## CaThNb2O8 (powder, monoclinic)
Measured results
monoclinic angle β: 95 °

## CuO (monoclinic)
Measured results
monoclinic angle β: 99 °

## Na0.5Cd0.75PS3(H2O)1.88
Measured results
monoclinic angle β: 109 °

## SiO2 (coesite, B-doped, about 75 ppmw B, 298 K)
Measured results
monoclinic angle β: 120 °

## Na2Fe3(PO4)3 (alluaudite type)
Measured results
monoclinic angle β: 114 °

## AuGeAs (NiP2 type)
Measured results
monoclinic angle β: 126 °

## LiAlO2 (β, monoclinic)
Measured results
monoclinic angle β: 93 °

## LuIr3B2 (ErIr3B2 type)
Measured results
monoclinic angle β: 91 °

## BaIrO3 (5H, synthesised at high pressure)
Measured results
monoclinic angle β: 119 °

## NaMgF(SO4)(H2O)2 (uklonskovite)
Measured results
monoclinic angle β: 113 °

## KCu2(H3O2)(SO4)2
Measured results
monoclinic angle β: 117 °

## Cu(Ca(UO2)(PO4)2)(H2O)4 (ulrichite)
Measured results
monoclinic angle β: 91 °

## W3V5O20 (powder, monoclinic, R-Nb2O5 type)
Measured results
monoclinic angle β: 91 °

## Sr9Zn4Cu2O14
Measured results
monoclinic angle β: 99 °

## HfF4 (monoclinic)
Measured results
monoclinic angle β: 94 °

## Ba2CdCoAl2F14 (BaMnGaF7 type)
Measured results
monoclinic angle β: 92 °

## Nd3Fe20.8Co6V2.2 (Nd3(Fe,Ti)29 type)
Measured results
monoclinic angle β: 97 °

## Ni53Mn12.5Fe12.5Ga22 (14M (7R) martensite, 300 K)
Measured results
monoclinic angle β: 93 °

## TlYbTe2 (monoclinic)
Measured results
monoclinic angle β: 110 °

## PbSiO3 (alamosite)
Measured results
monoclinic angle β: 113 °

## K2.35Cu0.825(Cu3O)2(PO4)4 (monoclinic 2x2x2 shchurovskyite-type superstructure)
Measured results
monoclinic angle β: 91 °

## TlGaGeSe4 (monoclinic)
Measured results
monoclinic angle β: 96 °

## Na6Mg(B6O7(OH)6)4(H2O)10 (rivadavite)
Measured results
monoclinic angle β: 116 °

## BaZnFeF7 (high-temperature BaZnFeF7 type)
Measured results
monoclinic angle β: 93 °

## OsAsSe (arsenopyrite type, 298 K)
Measured results
monoclinic angle β: 113 °

## MnCl2(H2O)2 (monoclinic, CoCl2·2H2O type, 298 K)
Measured results
monoclinic angle β: 98 °

## KInGeSe4 (monoclinic)
Measured results
monoclinic angle β: 97 °

## Mg9(SiO4)4(OH)2 (clinohumite)
Measured results
monoclinic angle β: 101 °

## RuSbTe (arsenopyrite type, 298 K)
Measured results
monoclinic angle β: 115 °

## Ni3.08Sn4
Measured results
monoclinic angle β: 105 °

## NbF5 (monoclinic)
Measured results
monoclinic angle β: 96 °

## Rb3Ga3Ge7S20 (monoclinic)
Measured results
monoclinic angle β: 91 °